Values from experiment

Task: give the experimental result for Ge (Fd-3m, diamond, heavy holes).
Answer: hole mass 0.28 m_e